compound, source, melting point [°C]
NbC (cubic face-centered), lab-measured, 3600